Laboratory data

Ta (film, sputtered resistor film) by measurement -> linear thermal expansion coefficient 6.6 10⁻⁶/K
Mn (cubic, approximate, 293 K) by measurement -> linear thermal expansion coefficient 23 10⁻⁶/K
BN (cubic) by measurement -> linear thermal expansion coefficient 3.2 10⁻⁶/K
Al (373 K) by measurement -> linear thermal expansion coefficient 24.9 10⁻⁶/K
Ta0.901W0.099 (well-annealed alloy, provisional values, 293 K) by measurement -> linear thermal expansion coefficient 5.9 10⁻⁶/K
Pd (fcc) by measurement -> linear thermal expansion coefficient 11.6 10⁻⁶/K
Ni (linear coefficient at 0 C, 273 K) by measurement -> linear thermal expansion coefficient 11.9 10⁻⁶/K
Be (293 K) by measurement -> linear thermal expansion coefficient 11.1 10⁻⁶/K
Y2O3 (ceramic, 293 to 473 K) by measurement -> linear thermal expansion coefficient 5.8 10⁻⁶/K
Al (typical commercial-purity value) by measurement -> linear thermal expansion coefficient 23.6 10⁻⁶/K
BeO (ceramic) by measurement -> linear thermal expansion coefficient 8.5 10⁻⁶/K
Ni0.645Pd0.355 (well-annealed alloy, 50 wt% Ni, 600 K) by measurement -> linear thermal expansion coefficient 16.8 10⁻⁶/K
Ga0.47In0.53As by measurement -> linear thermal expansion coefficient 5.7 10⁻⁶/K
Rb (293 K) by measurement -> linear thermal expansion coefficient 90 10⁻⁶/K
CaCO3 (at 273 or 293 K, along c) by measurement -> linear thermal expansion coefficient 25 10⁻⁶/K
SiC (ceramic, typical value) by measurement -> linear thermal expansion coefficient 4.3 10⁻⁶/K
Al2O3 (polycrystal, approximate mean value, 298 to 1273 K) by measurement -> linear thermal expansion coefficient 8 10⁻⁶/K
Lu2O3 (Ia-3, C-type rare earth, approximate, common value for several rare-earth oxides, 298 to 933 K) by measurement -> linear thermal expansion coefficient 8.1 10⁻⁶/K
Mo (high-purity Mo, 288 to 338 K) by measurement -> linear thermal expansion coefficient 4.89 10⁻⁶/K
Li (100 to 273 K) by measurement -> linear thermal expansion coefficient 34 10⁻⁶/K
NbB2 (293 to 1273 K) by measurement -> linear thermal expansion coefficient 7.9 10⁻⁶/K
Zn (hexagonal, along c, 150 K) by measurement -> linear thermal expansion coefficient 65 10⁻⁶/K
BeO (ceramic, 99.5% pure, about 95% dense, 298 to 473 K) by measurement -> linear thermal expansion coefficient 6.4 10⁻⁶/K
Cr (electrodeposit, on reheating, 293 to 473 K) by measurement -> linear thermal expansion coefficient 7.4 10⁻⁶/K
MgF2 (P42/mnm, rutile, in the basal plane, 883 K) by measurement -> linear thermal expansion coefficient 17.5 10⁻⁶/K
W (approximate, 293 K) by measurement -> linear thermal expansion coefficient 4 10⁻⁶/K
LaNiO3 (oxygen-nonstoichiometric (3-δ), may include chemical expansion, 298 to 1073 K) by measurement -> linear thermal expansion coefficient 12.3 10⁻⁶/K
Mg2SiO4 (Pnma, forsterite) by measurement -> linear thermal expansion coefficient 13 10⁻⁶/K
BeO (ceramic, 293 to 473 K) by measurement -> linear thermal expansion coefficient 6 10⁻⁶/K
Ce0.9Fe4Sb12 (Im-3, skutterudite, 100 to 300 K) by measurement -> linear thermal expansion coefficient 12.7 10⁻⁶/K
Al2O3 (along c, 123 K) by measurement -> linear thermal expansion coefficient 1.2 10⁻⁶/K
TiO2 by measurement -> linear thermal expansion coefficient 9 10⁻⁶/K